Experimental results

| formula | elastic constant C66 [GPa], experimental |
|---|---|
| SiO2 (α quartz, constant electric field, 298 K) | 40.5 |
| MgSiO3 (enstatite, orthorhombic, adiabatic, 298 K) | 82 |
| SiO2 (α-quartz, cultured quartz, constant electric field, 296 K) | 39.882 |
| LiNbO3 (constant electric field) | 75 |
| KH2PO4 (tetragonal) | 6.2 |
| YbAgGe (P-62m, zero magnetic field, 4.2 K) | 25 |
| TeO2 (P41212, paratellurite) | 66.3 |
| BaTiO3 (tetragonal, constant electric field) | 120 |
| BeO | 152 |
| U (alpha, 293 K) | 74.54 |
| La3Ga5SiO14 (P321, langasite) | 42.3 |
| Mg2SiO4 (wadsleyite (β)) | 103.05 |
| PbMg0.24Nb0.48Ti0.28O3 (PMN-28%PT, orthorhombic-type constants, constant electric field) | 48.7 |
| AlN (P63mc, wurtzite, from (C11-C12)/2, 300 K) | 135 |
| KH2AsO4 (tetragonal) | 6.63 |
| LuNi2B2C (77 K) | 157.1 |